Values from experiment

Q: What unit cell has been measured for Ca3Li0.25Nb1.75Ga3O12 (Ia-3d, garnet)?
A: a = 12.54 Å.

Task: give the experimental result for Zn2(AsO4)(OH)(H2O) (legrandite).
Answer: unit cell a = 12.805 Å, b = 7.933 Å, c = 10.215 Å

Q: What unit cell has been measured for DyMnO3 (hexagonal)?
A: a = 6.182 Å, c = 11.45 Å.

Q: What unit cell has been measured for CdIn2Se4 (tetragonal chalcopyrite type, second modification, c = 2326 pm)?
A: a = 5.81 Å.

Task: give the experimental result for K7.2Tb3.6(SO4)9 (powder, monoclinic, unique axis c).
Answer: unit cell a = 13.372 Å, b = 18.17 Å, c = 13.329 Å

Q: What unit cell has been measured for Ag2Te (low-temperature monoclinic, 295 K)?
A: a = 8.164 Å, b = 4.468 Å, c = 8.977 Å.

Task: give the experimental result for Mn2SiO4 (tephroite).
Answer: unit cell a = 4.902 Å, b = 10.596 Å, c = 6.257 Å

Task: give the experimental result for RbCl (powder).
Answer: unit cell a = 6.592 Å

Task: give the experimental result for RbCuCoF6 (Fd-3m, RbNiCrF6 type).
Answer: unit cell a = 10.17 Å

Q: What unit cell has been measured for PbFe8O13 (hexagonal)?
A: a = 6.62 Å, c = 10.19 Å.

Task: give the experimental result for NH3OHBr (monoclinic).
Answer: unit cell a = 7.29 Å, b = 6.13 Å, c = 8.04 Å

Q: What unit cell has been measured for Cu2ZnSnS4 (tetragonal)?
A: a = 5.434 Å.

Task: give the experimental result for Dy14C4O2I24.
Answer: unit cell a = 9.73 Å, b = 10.33 Å, c = 16.77 Å

Q: What unit cell has been measured for Ru2B5 (hexagonal)?
A: a = 2.89 Å, c = 12.81 Å.

Task: give the experimental result for Ag7GeS5I (cubic).
Answer: unit cell a = 10.712 Å

Q: What unit cell has been measured for MgPdSb (F-43m, filled zincblende type)?
A: a = 6.283 Å.

Task: give the experimental result for Cd2Zn(PO4)2 (graftonite).
Answer: unit cell a = 9.056 Å, b = 11.86 Å, c = 6.19 Å

Task: give the experimental result for CaZrO3 (ceramic, orthorhombic, 0.75 mol% SiO2 added).
Answer: unit cell a = 5.59 Å, b = 5.763 Å, c = 8.015 Å

Q: What unit cell has been measured for Ge (Fd-3m, diamond, 99.9% purity, 723 K)?
A: a = 5.664 Å.

Q: What unit cell has been measured for Nb2N (hcp)?
A: a = 3.058 Å, c = 4.96 Å.

Q: What unit cell has been measured for Er10(C2)2I18 (293 K)?
A: a = 10.45 Å, b = 17.072 Å, c = 12.371 Å.

Q: What unit cell has been measured for Fe2O3 (R-3c, hematite)?
A: a = 5.03 Å, c = 13.75 Å.

Task: give the experimental result for Nb2C (orthorhombic, Pna).
Answer: unit cell a = 10.92 Å, b = 4.974 Å, c = 3.09 Å

Task: give the experimental result for Cs2Hg3I8.
Answer: unit cell a = 7.43 Å, b = 21.7 Å, c = 7.68 Å

Task: give the experimental result for CdHg (A6).
Answer: unit cell a = 3.932 Å, c = 2.872 Å

Task: give the experimental result for Ca3Si2O4N2 (Pa-3, powder).
Answer: unit cell a = 15.07 Å

Task: give the experimental result for La0.5Ca0.5Mn0.9Cu0.1O3 (powder, orthorhombic perovskite, nominal composition, 298 K).
Answer: unit cell a = 5.423 Å, b = 7.646 Å, c = 5.439 Å

Task: give the experimental result for BeTa2 (I4/mcm, C16).
Answer: unit cell a = 6.01 Å, c = 4.89 Å

Task: give the experimental result for LaBiS3 (Sb2S3 type).
Answer: unit cell a = 11.38 Å, b = 11.41 Å, c = 3.99 Å

Task: give the experimental result for KBe2(BO3)F2.
Answer: unit cell a = 7.718 Å, b = 4.444 Å, c = 6.79 Å

Q: What unit cell has been measured for TeO2 (P43212, paratellurite)?
A: a = 4.81 Å, c = 7.613 Å.

Task: give the experimental result for Tl2PbGeS4 (monoclinic).
Answer: unit cell b = 9.095 Å